When CdS (acceptor, Cd site, for Na) is measured, the defect level above the valence band is 169 meV.
Researchers measured GaP (acceptor, for Cu) and found that its defect level above the valence band is 580 meV.
When C (Fd-3m, diamond, acceptor, typical activation energy, for B, 300 K) is measured, the defect level above the valence band is 370 meV.
Researchers measured GaN (film, substitutional acceptor, approximate, same in GaN:Mg and GaN:Mg:H, for Mg) and found that its defect level above the valence band is 224 meV.
Researchers measured GaN (acceptor ionization energy, Ca-implanted and annealed, for Ca) and found that its defect level above the valence band is 169 meV.
Researchers measured Ge (acceptor, ground state, for Zn-H complex) and found that its defect level above the valence band is 12.53 meV.
Researchers measured GaN (film, acceptor, from donor-acceptor pair band, for Mg, 9 K) and found that its defect level above the valence band is 265 meV.
When CdTe (hole trap, Cl-compensated semi-insulating, for Cd vacancy-Cl on Te site complex) is measured, the defect level above the valence band is 137 meV.
When CdTe (acceptor on Te site, 1s3/2 ground state, for N) is measured, the defect level above the valence band is 56 meV.
When Si (acceptor, substitutional, for B) is measured, the defect level above the valence band is 46 meV.
Researchers measured GaAs (acceptor, one of three levels, for Cu) and found that its defect level above the valence band is 440 meV.
Researchers measured GaP (deep acceptor, Ni3+ (d7), for Ni) and found that its defect level above the valence band is 500 meV.